Experiments find that Co (polycrystal, annealed; strongly sample-dependent) has a saturation magnetostriction of -50 10⁻⁶.
Experiments find that Ni0.438Fe0.562 has a saturation magnetostriction of 27 10⁻⁶.
Experiments find that La0.6Lu2.1Sm0.3Ga0.9Fe4.1O12 (Ia-3d, film, garnet, along [111]) has a saturation magnetostriction of -1.7 10⁻⁶.
Experiment gives Co (polycrystal, hcp, 298 K) a saturation magnetostriction of -71 10⁻⁶.